{"formula": "Sn (point-contact (transport-like) lambda, free-electron model)", "source": "measured", "electron–phonon coupling constant": 0.71}
{"formula": "Mo6Se8", "source": "measured", "electron–phonon coupling constant": 1.2}